- Ca10(PO4)6(OH)2 (hydroxyapatite): unit cell (measured) a = 9.417 Å
- YbB4 (P4/mbm, tetragonal, UB4 type): unit cell (measured) a = 7.01 Å, c = 4 Å
- RuAs2 (loellingite, 298 K): unit cell (measured) c = 2.971 Å
- Sc2Cu2O5 (Ho2Cu2O5 type): unit cell (measured) a = 12.041 Å, b = 10.452 Å, c = 3.22 Å
- PuRu (Pm-3m, CsCl type): unit cell (measured) a = 3.363 Å
- Ni(OH)2 (powder, β, commercial battery powder, possibly lightly doped, 298 K): unit cell (measured) c = 4.585 Å
- Ti2GaC (211 MAX phase): unit cell (measured) a = 3.07 Å, c = 13.52 Å
- Mn2O3 (Ia-3, D5_3 (bixbyite type)): unit cell (measured) a = 9.44 Å
- (LaAlO3)0.3(Sr2AlTaO6)0.7 (substrate, simple perovskite cell): unit cell (measured) a = 3.87 Å
- NbBr4 (orthorhombic): unit cell (measured) a = 8.6 Å
- Cs3P3O9(H2O) (triclinic): unit cell (measured) a = 10.61 Å, b = 7.966 Å, c = 8.172 Å
- Y6OsI10: unit cell (measured) a = 7.627 Å, b = 9.518 Å, c = 9.617 Å
- IrF3 (R-3c, VF3 type): unit cell (measured) a = 4.94 Å, c = 13.819 Å
- TiN (Fm-3m, NaCl type): unit cell (measured) a = 4.244 Å
- Kr (Fm-3m, fcc): unit cell (measured) a = 5.721 Å
- LiH (Fm-3m, rock-salt, 7LiH isotopic composition, 80 K): unit cell (measured) a = 4.066 Å
- CsClO4 (F-43m, H0_5, high-temperature cubic form, above 230 C): unit cell (measured) a = 8 Å
- KSnPS4 (100 K): unit cell (measured) a = 6.676 Å, b = 11.981 Å, c = 10.997 Å
- AcOF (Fm-3m, CaF2 type): unit cell (measured) a = 5.931 Å
- BaNd0.5Nb0.5O3 (Pm-3m, cubic perovskite): unit cell (measured) a = 4.277 Å
- BaUO3 (perovskite, pseudocubic cell): unit cell (measured) a = 4.387 Å
- Cu3SbS3 (low skinnerite (γ)): unit cell (measured) a = 7.88 Å, b = 10.2 Å, c = 6.62 Å
- HgO (P3112, trigonal): unit cell (measured) a = 3.577 Å, c = 8.681 Å
- Sr3.53Pb7.47Te4O23 (cubic): unit cell (measured) a = 16.735 Å
- Ca6Al2(OH)12(CO3)3(H2O)26 (carbonate ettringite): unit cell (measured) a = 10.834 Å, c = 21.25 Å
- CoU2F10(H2O)8 (monoclinic): unit cell (measured) a = 11.07 Å, b = 7.1 Å, c = 8.81 Å
- KF (calculated from density assuming 4 formula units per cubic cell, Avogadro number 6.2e23): unit cell (measured) a = 5.31 Å
- SnS2 (P-3m1, CdI2 type): unit cell (measured) a = 3.648 Å, c = 5.899 Å
- RbPaF6 (orthorhombic): unit cell (measured) a = 5.86 Å, b = 11.97 Å, c = 8.04 Å
- PbGa12O19 (P63/mmc, magnetoplumbite, along a): unit cell (measured) a = 5.82 Å
- Cs2NaCrF6 (Fm-3m, cubic elpasolite, high-pressure form): unit cell (measured) a = 8.706 Å
- Bi2Te3 (R-3m, Bi2Te3 II, metastable phase formed above 40 kbar and 400 C): unit cell (measured) a = 4.417 Å, c = 29.84 Å